Measured properties

| composition | extinction coefficient, experimental |
|---|---|
| Mo (at 578 nm, bulk sample) | 3.41 |
| Fe2O3 (film, at 550 nm) | 0.11 |
| Ru (at 633 nm, in the basal plane) | 4.92 |
| PbS (at 589 nm, galena) | 1.7 |